composition, source, effective paramagnetic moment [μB]
"NpB2 (polycrystal, hexagonal, approximate, Curie-Weiss fit 140-180 K, for Np)", experimental, 1.7
"NpPt (Cmcm, CrB type, approximate, for Np)", experimental, 2.2
"Co6Mo6C (η-carbide type, for Co)", experimental, 0.99
"YbNi4P2 (P42/mnm, ZrFe4Si2 type, for Yb, along c, 200 to 400 K)", experimental, 4.63